## AlAs (with GaAs)
Experimental results
size of the valence band offset: 0.44 eV

## CdTe (CdTe(111) film on MoTe2(0001), with MoTe2, MoTe2's edge is higher)
Experimental results
size of the valence band offset: 0.03 eV